Values from experiment

compound & method & bulk modulus [GPa] \\
\hline
Xe (solid) & experiment & 3.6 \\
KF (8-coordinate, high-pressure phase) & experiment & 37 \\
Nb & experiment & 174 \\
CdTiO3 (perovskite, isotropic aggregate) & experiment & 212 \\
Mg3Al2Si3O12 (pyrope, garnet, adiabatic, 298 K) & experiment & 173 \\
Hg2Cl2 (tetragonal, adiabatic, Hill average from single-crystal elastic constants, 298 K) & experiment & 21 \\
Ag (0 K) & experiment & 109 \\
MoS2 & experiment & 53 \\